Si (printed as specific gravity) | experimental | density 2.3 g/cm³